Experimental results

CuS (P63/mmc, at 700 nm, covellite, polarised, R2 of the R1-R2 pair) by measurement -> reflectance 22.3 %
BaTiO3 (at 647 nm, mainly polished surfaces, 298 K) by measurement -> reflectance 16 %
Zn (at 1000 nm, polished metal) by measurement -> reflectance 49 %
FeAs2 (Pnnm, at 400 nm, loellingite, R2, polarised, natural mineral) by measurement -> reflectance 55.5 %
MnFe2O4 (Fd-3m, jacobsite, red light, polished section, natural mineral) by measurement -> reflectance 16 %
Be (polycrystal, at 600 nm, hot moulded, bright polish, 0.19 um rms roughness, in vacuum, 298 K) by measurement -> reflectance 43.8 %
CuS (P63/mmc, at 640 nm, covellite, polarised, R2 of the R1-R2 pair) by measurement -> reflectance 20.2 %
Te (at 400 nm, tellurium, R2 of bireflectance pair, polished section) by measurement -> reflectance 69.8 %
MnS2 (Pa-3, at 580 nm, hauerite) by measurement -> reflectance 23.8 %
Sb2O3 (at 589 nm, valentinite, approximate value) by measurement -> reflectance 16 %
Sb2Te3 (R-3m, at 640 nm, tellurantimony, R2, polished section, natural mineral) by measurement -> reflectance 65.2 %
W (at 1060 nm) by measurement -> reflectance 60 %